Measured properties

ZnS was studied experimentally, and its zone-centre LO phonon equals 367 cm⁻¹.
As measured, KI is found to have a zone-centre LO phonon of 141 cm⁻¹.
As measured, Si (298 K) is found to have a zone-centre LO phonon of 520.5 cm⁻¹.
AlN (wurtzite, E1, extrapolated to 0 K, 0 K) was studied experimentally, and its zone-centre LO phonon equals 914.7 cm⁻¹.
As measured, GaAs is found to have a zone-centre LO phonon of 285.2 cm⁻¹.
As measured, ZnS0.33Se0.67 (S-like (ZnS-like) mode of two-mode mixed crystal) is found to have a zone-centre LO phonon of 324 cm⁻¹.
As measured, CuBr (ZnS structure) is found to have a zone-centre LO phonon of 165 cm⁻¹.
As measured, CdTe (F-43m, zincblende, 1.2 K) is found to have a zone-centre LO phonon of 170 cm⁻¹.